In the laboratory, TiN (film, metal gate) shows a work function of 4.7 eV.
According to lab measurements, Ni (Fm-3m, (111) face, fcc) has a work function of 5.35 eV.
According to lab measurements, Fe (mean of several measurements) has a work function of 4.36 eV.
In the laboratory, Re (P63/mmc, hexagonal close packed) shows a work function of 4.97 eV.
In the laboratory, HoB6 shows a work function of 3.42 eV.
According to lab measurements, Fe has a work function of 4.65 eV.
According to lab measurements, W (average work function, thermionic cathode) has a work function of 4.53 eV.
In the laboratory, Bi (approximate, surface state affects value) shows a work function of 4.32 eV.